Reported measurements

composition & method & standard entropy [J/(mol K)] \\
\hline
Te (298 K) & experiment & 49.5 \\
Ag2Se (orthorhombic, 298 K) & experiment & 151 \\
NiF2 (tetragonal, 298 K) & experiment & 73.6 \\
Be (hcp, 298 K) & experiment & 9.499 \\
LiBO2 (298.15 K) & experiment & 51.5 \\
Ga (298.15 K) & experiment & 40.9 \\
RuSe2 (298.15 K) & experiment & 80.8 \\
KHCO3 (monoclinic) & experiment & 109 \\
CoCl2 (298 K) & experiment & 103 \\
H4SiO4 (298 K) & experiment & 192 \\
Ca (298 K) & experiment & 41.62 \\
AgTlTe (298 K) & experiment & 168.8 \\
NH4Br (solid, 298 K) & experiment & 113 \\
CdSe (P63mc, wurtzite (α), 298.15 K) & experiment & 86.5 \\
Ag2MoO4 & experiment & 213.38 \\
Co (298 K) & experiment & 30.04 \\
Fe(OH)2 (amorphous) & experiment & 88 \\
Ca2SiO4 (298 K) & experiment & 120.6 \\
CaAl2Si2O7(OH)2(H2O) (lawsonite, 298.15 K) & experiment & 233.47 \\
NiSO4(H2O)7 (298 K) & experiment & 378.94 \\
Mg2Ge (298 K) & experiment & 86.7 \\
P (white (yellow) phosphorus, 298 K) & experiment & 41.09 \\
ZnMn2O4 (hetaerolite, 298.15 K) & experiment & 149.7 \\
Se (trigonal, 298.15 K) & experiment & 42.09 \\